Measured properties

Task: give the experimental result for SrO.
Answer: melting point 2650 °C

Q: What melting point has been measured for W2B (congruent)?
A: 2770 °C.

Task: give the experimental result for MnTiO3.
Answer: melting point 1390 °C

Q: What melting point has been measured for TmI3?
A: 1020 °C.

Task: give the experimental result for KI.
Answer: melting point 686 °C

Task: give the experimental result for S (yellow).
Answer: melting point 114 °C

Q: What melting point has been measured for BaHgGeSe4 (orthorhombic, incongruent)?
A: 732 °C.

Task: give the experimental result for Th (Im-3m, β (bcc), approximate).
Answer: melting point 1750 °C

Q: What melting point has been measured for P (α white)?
A: 44 °C.

Task: give the experimental result for Fe2O3 (hematite).
Answer: melting point 1560 °C

Task: give the experimental result for Nb2C (β, hexagonal).
Answer: melting point 3100 °C

Q: What melting point has been measured for Al2S3 (hexagonal)?
A: 1100 °C.

Q: What melting point has been measured for Ho2O3?
A: 2420 °C.

Q: What melting point has been measured for Rh?
A: 1970 °C.

Task: give the experimental result for CaAl12O19 (incongruent).
Answer: melting point 1820 °C

Task: give the experimental result for CaF2.
Answer: melting point 1410 °C